Values from experiment

Researchers measured RbH (Fm-3m, rock-salt, to CsCl structure) and found that its transition pressure is 2 GPa. Researchers measured Sb (β (β-Sb type, mP4), to γ phase) and found that its transition pressure is 28 GPa. Researchers measured P (orthorhombic, to As-type rhombohedral, approximate, 613 K) and found that its transition pressure is 4 GPa. Researchers measured CaCO3 (calcite II, to calcite III) and found that its transition pressure is 1.8 GPa.